As measured, Rh (573.1 K) is found to have a Seebeck coefficient of 0.1 μV/K.
Y (older Pb reference scale, 300 K) was studied experimentally, and its Seebeck coefficient equals 1.2 μV/K.
Al (99.7% pure, 273 K) was studied experimentally, and its Seebeck coefficient equals -1.3 μV/K.
As measured, Al65Cu20Co15 (decagonal quasicrystal, in the basal plane, 298 K) is found to have a Seebeck coefficient of -2 μV/K.
TaC (298 K) was studied experimentally, and its Seebeck coefficient equals -6.6 μV/K.
YB6 (Pm-3m, CaB6 type) was studied experimentally, and its Seebeck coefficient equals -0.5 μV/K.
Ru (100 K) was studied experimentally, and its Seebeck coefficient equals 0.3 μV/K.
As measured, Be (approximate, reported values vary considerably, 298 K) is found to have a Seebeck coefficient of 5 μV/K.
W2B5 was studied experimentally, and its Seebeck coefficient equals 3.2 μV/K.
Cr (273 K) was studied experimentally, and its Seebeck coefficient equals 19 μV/K.
As measured, Re (100 K) is found to have a Seebeck coefficient of -1.4 μV/K.
Ca (300 K) was studied experimentally, and its Seebeck coefficient equals 10 μV/K.
As measured, Tb (magnon drag peak, along a, 26 K) is found to have a Seebeck coefficient of -2.8 μV/K.
As measured, Hf (orientation average, 200 K) is found to have a Seebeck coefficient of 3.7 μV/K.
As measured, NbN is found to have a Seebeck coefficient of -2.2 μV/K.
Ce was studied experimentally, and its Seebeck coefficient equals 4.4 μV/K.